[experimental] Al2O3 (ceramic, at 1 kHz, 99.5% pure): static permittivity = 9.8
[experimental] Al2O3 (ceramic, at 1 MHz): static permittivity = 9.9
[experimental] HoFeO3 (real part, at submillimetre wavelengths (100-1000 GHz), near F-mode AFMR, along c, 300 K): static permittivity = 26.2
[experimental] LiTaO3 (clamped, along a): static permittivity = 41
[experimental] Bi12SiO20 (sillenite): static permittivity = 56
[experimental] PbCO3 (cerussite, at 75 cm wavelength, along b): static permittivity = 23.2
[experimental] Ba3(Zr0.0645Zn0.816Ni0.1625Ta1.957)O9 (ceramic, microwave frequency): static permittivity = 29
[experimental] TiO2 (ceramic, typical value, at 60 Hz): static permittivity = 90
[experimental] Al2O3 (ceramic, at 1 MHz, 99.5% Al2O3 ceramic, 298 K): static permittivity = 9.7
[experimental] Pb0.4Ca0.6Ni0.3333Nb0.6667O3 (ceramic, at 4.2 GHz): static permittivity = 59
[experimental] BaSO4 (barite, static; vertical axis, along c): static permittivity = 7
[experimental] InP (F-43m, zincblende, 298 K): static permittivity = 12.4
[experimental] Mg2TiO4 (ceramic, microwave frequency): static permittivity = 14.51
[experimental] LiNbO3 (unclamped, congruent, 2.5 mol% ZrO2, along c, 298 K): static permittivity = 36
[experimental] LaAlO3 (film, 8 nm tunnel dielectric film): static permittivity = 27.5
[experimental] MgAl2O4 (Fd-3m, spinel): static permittivity = 8.18